Reported measurements

By experiment, one obtains for Pb (adiabatic, 293 K) an elastic constant C12 of 40.9 GPa.
Measurements on NaCl (Fm-3m, halite) yield an elastic constant C12 of 12.6 GPa.
Measurements on Gd (P63/mmc, α, hcp, adiabatic, 298 K) yield an elastic constant C12 of 25 GPa.
Measurements on Gd (P63/mmc, hcp, 298 K) yield an elastic constant C12 of 25.6 GPa.
Measurements on ZnO (hexagonal, constant E, 298 K) yield an elastic constant C12 of 121.1 GPa.
Measurements on Y3Al5O12 (Ia-3d, garnet, 300 K) yield an elastic constant C12 of 111.2 GPa.
Measurements on RbI (300 K) yield an elastic constant C12 of 3.82 GPa.
Measurements on NaCl (300 K) yield an elastic constant C12 of 12.5 GPa.
By experiment, one obtains for Pt (Fm-3m, fcc) an elastic constant C12 of 251 GPa.
By experiment, one obtains for K (195 K) an elastic constant C12 of 3.26 GPa.
Measurements on Cu (extrapolated to 0 K, 0 K) yield an elastic constant C12 of 124.9 GPa.
By experiment, one obtains for Mo (Im-3m, bcc, adiabatic, 300 K) an elastic constant C12 of 172 GPa.
By experiment, one obtains for InSb (cubic) an elastic constant C12 of 36.5 GPa.
By experiment, one obtains for SiO2 (α-quartz, 298 K) an elastic constant C12 of 6.99 GPa.
By experiment, one obtains for HgTe (F-43m, zinc blende) an elastic constant C12 of 41.54 GPa.
By experiment, one obtains for AlN (P63mc, wurtzite, 300 K) an elastic constant C12 of 140 GPa.